[measured] K7.2Eu3.6(SO4)9 (congruent): melting point = 1040 °C
[measured] Rb2PdCl4 (congruent): melting point = 526 °C
[measured] Ni3Sn4: melting point = 794.5 °C
[measured] Nb2O5: melting point = 1495 °C